Laboratory data

Cu (for Cd, 1043 to 1343 K) by measurement -> diffusion prefactor D0 1.27 cm²/s